## Fe78Si10B12 (amorphous, 298 K)
Measured results
saturation magnetisation: 1.44 T

## Gd0.95Tb0.75Er1.3Al0.5Fe4.5O12 (garnet, 298 K)
Measured results
saturation magnetisation: 0.0181 T

## Gd2Fe14B (tetragonal)
Measured results
saturation magnetisation: 0.86 T

## Sm1.2Lu1.8Fe4.9Sc0.1O12 (film, garnet)
Measured results
saturation magnetisation: 0.197 T

## Y0.94Gd1.07Yb0.57La0.42Al0.7Fe4.3O12 (Ia-3d, film, garnet, LPE epitaxial film on {111} Gd3Ga5O12)
Measured results
saturation magnetisation: 0.024 T

## Y2.5Sm0.5Ga1.2Fe3.8O12 (Ia-3d, garnet)
Measured results
saturation magnetisation: 0.0192 T

## Ni0.799Fe0.170Mo0.031
Measured results
saturation magnetisation: 0.79 T

## Fe2O3 (maghemite, 300 K)
Measured results
saturation magnetisation: 0.478 T

## Fe2O3 (γ, maghemite, spinel, approximate, bulk value, 298 K)
Measured results
saturation magnetisation: 0.503 T

## Y3Fe5O12 (Ia-3d, ceramic, garnet, commercial microwave garnet)
Measured results
saturation magnetisation: 0.174 T

## (Fe0.3Co0.5Ni0.2)95(Al0.3333Si0.6667)5 (polycrystal, fcc, cold-rolled and annealed at 1000 C)
Measured results
saturation magnetisation: 1.49 T

## LiFe5O8
Measured results
saturation magnetisation: 0.36 T